Pb (273 K) | measured | resistivity 19.6 μΩ cm